{"formula": "NpOCl2 (powder, PaOCl2 type, orthorhombic)", "source": "measured", "unit cell": "a = 15.209 Å, b = 17.67 Å, c = 3.948 Å"}
{"formula": "CrMg1.5Al12 (face-centred cubic)", "source": "measured", "unit cell": "a = 14.65 Å"}
{"formula": "(NbSe4)10I3 (P4/mcc, tetragonal)", "source": "measured", "unit cell": "a = 9.461 Å, c = 31.91 Å"}
{"formula": "Gd3MoO7 (Fm-3m, powder, defect fluorite)", "source": "measured", "unit cell": "a = 5.277 Å"}